compound	Young's modulus (measured) [GPa]
Fe84B16 (amorphous)	131
Al2O3 (ceramic, 99.8% dense)	385
WC (297 K)	670
Mg (minimum over crystal directions)	43
Al2O3 (ceramic, hot-pressed, 99.9% dense)	398
CdTe	36
Au	76
ZrO2 (298 K)	171
Ca5(PO4)3F (ceramic)	119
Co (hcp, 298 K)	207
Fe82B18 (amorphous, zero magnetic field, stress relieved at 620 K, 298 K)	125
RuSc (Pm-3m, B2)	155